Laboratory data

- Fe2SiO4 (Pnma, at 589 nm, fayalite, natural crystal, about 98 mol% (Fe,Mn)2SiO4, least principal value): refractive index (measured) 1.8236
- KAlSi3O8 (at 589 nm, orthoclase, greatest principal value): refractive index (measured) 1.53
- Zn2(UO2)6(SO4)3(OH)10(H2O)16 (at 589 nm, zinc-zippeite): refractive index (measured) 1.77
- ZnO (wurtzite, in the basal plane): refractive index (measured) 2.008